Laboratory data

Zr5Si3 (P63/mcm, Mn5Si3 type) by measurement -> unit cell a = 7.886 Å, c = 5.558 Å